{"formula": "Al (heat of sublimation at 25 C, 298 K)", "source": "experimental", "cohesive energy [kcal/mol]": 77}
{"formula": "Nb (bcc, heat of sublimation)", "source": "experimental", "cohesive energy [kcal/mol]": 171.8}
{"formula": "Ag (fcc, sublimation enthalpy to monatomic gas, 298.15 K)", "source": "experimental", "cohesive energy [kcal/mol]": 68.09}
{"formula": "W (body-centered cubic, heat of sublimation)", "source": "experimental", "cohesive energy [kcal/mol]": 200}
{"formula": "Os (atomization enthalpy at 298 K, 298 K)", "source": "experimental", "cohesive energy [kcal/mol]": 188}
{"formula": "CsF", "source": "experimental", "cohesive energy [kcal/mol]": 164.5}
{"formula": "KCl (298 K)", "source": "experimental", "cohesive energy [kcal/mol]": 153.1}
{"formula": "Th (enthalpy of sublimation at 298 K, 298 K)", "source": "experimental", "cohesive energy [kcal/mol]": 142.6}
{"formula": "NdS2", "source": "experimental", "cohesive energy [kcal/mol]": 347.6}
{"formula": "Ho", "source": "experimental", "cohesive energy [kcal/mol]": 71}
{"formula": "Rb (enthalpy of atomisation at 298 K, 298 K)", "source": "experimental", "cohesive energy [kcal/mol]": 19.6}
{"formula": "MgB2 (derived from formation enthalpy at 298 K)", "source": "experimental", "cohesive energy [kcal/mol]": 323.3}
{"formula": "In (enthalpy of atomization at 298.15 K, 298 K)", "source": "experimental", "cohesive energy [kcal/mol]": 58}
{"formula": "Ba (heat of atomization at 298 K, 298 K)", "source": "experimental", "cohesive energy [kcal/mol]": 42.5}
{"formula": "Lu (heat of sublimation at 298 K, 298 K)", "source": "experimental", "cohesive energy [kcal/mol]": 102.16}
{"formula": "Ta (enthalpy of atomisation)", "source": "experimental", "cohesive energy [kcal/mol]": 186}
{"formula": "Tl (corrected to 0 K, 0 K)", "source": "experimental", "cohesive energy [kcal/mol]": 44}
{"formula": "As (heat of sublimation to free atoms, 298 K)", "source": "experimental", "cohesive energy [kcal/mol]": 66.6}
{"formula": "HgBr2 (298 K)", "source": "experimental", "cohesive energy [kcal/mol]": 109.1}
{"formula": "Nb (heat of sublimation at melting point)", "source": "experimental", "cohesive energy [kcal/mol]": 170}
{"formula": "La (heat of atomization at 300 K, 300 K)", "source": "experimental", "cohesive energy [kcal/mol]": 102}
{"formula": "KF (total bonding energy per mole of formula units)", "source": "experimental", "cohesive energy [kcal/mol]": 174}
{"formula": "Li (enthalpy of atomisation at 298 K, 298 K)", "source": "experimental", "cohesive energy [kcal/mol]": 38.1}
{"formula": "C (Fd-3m, diamond, heat of sublimation)", "source": "experimental", "cohesive energy [kcal/mol]": 170.9}